| Compound | Band-gap energy (eV) |
|---|---|
| LiGaSiS4 | 4.11 |
| B6Si | 0.5 |